Reported measurements

As measured, MgHg (congruent) is found to have a melting point of 624 °C.

V2O5 was studied experimentally, and its melting point equals 678 °C.

As measured, Al6Si2O13 (mullite, congruent, approximate) is found to have a melting point of 1900 °C.

HgI2 (yellow, orthorhombic) was studied experimentally, and its melting point equals 257 °C.

As measured, Cr23C6 is found to have a melting point of 1575 °C.

As measured, ReOF4 (monoclinic) is found to have a melting point of 108 °C.

As measured, PuC (face-centred cubic) is found to have a melting point of 1654 °C.

As measured, TiF4 is found to have a melting point of 430 °C.

Li (Im-3m, bcc) was studied experimentally, and its melting point equals 180 °C.

As measured, P (white (P4)) is found to have a melting point of 44 °C.

As measured, Sc2O3 is found to have a melting point of 2491 °C.

Al (EC (electrical conductor) grade) was studied experimentally, and its melting point equals 660 °C.

As measured, MgCl2 is found to have a melting point of 718 °C.

As measured, SiH2Br2 is found to have a melting point of -77 °C.

As measured, Cr3Si (Pm-3n, A15) is found to have a melting point of 1770 °C.

As measured, La (γ bcc) is found to have a melting point of 918 °C.

Cu2O was studied experimentally, and its melting point equals 1210 °C.

Ni31Si12 (γ) was studied experimentally, and its melting point equals 1242 °C.

Y3Al5O12 (garnet, Nd-doped laser crystal) was studied experimentally, and its melting point equals 1950 °C.

PtTe2 was studied experimentally, and its melting point equals 1250 °C.

As measured, Tl2ZnCl4 is found to have a melting point of 352 °C.

As measured, B2O3 (approximate value) is found to have a melting point of 460 °C.

K0.7Pb2.8Bi11.1Se20 (congruent) was studied experimentally, and its melting point equals 694 °C.

Sm3Ga5O12 (Ia-3d, garnet) was studied experimentally, and its melting point equals 1620 °C.

As measured, MnS (cubic) is found to have a melting point of 1610 °C.

Dy(NO3)3(H2O)4 was studied experimentally, and its melting point equals 90 °C.

As measured, CaCl2 is found to have a melting point of 771 °C.

Na (Im-3m, bcc, vacuum-fractionated) was studied experimentally, and its melting point equals 97.8 °C.

ZnBr2(H2O)2 (Immm) was studied experimentally, and its melting point equals 37 °C.

Fe2O3 (hematite, in oxidising atmosphere) was studied experimentally, and its melting point equals 1570 °C.

KBr (cubic) was studied experimentally, and its melting point equals 741.8 °C.

TiS (P63/mmc, NiAs type) was studied experimentally, and its melting point equals 1927 °C.